Na0.28WO3 (tetragonal I) | lab-measured | superconducting temperature 0.55 K
Nb3Sn (A15) | lab-measured | superconducting temperature 18.2 K
PbZr3 (A15) | lab-measured | superconducting temperature 0.76 K
RbOs2O6 | lab-measured | superconducting temperature 6.3 K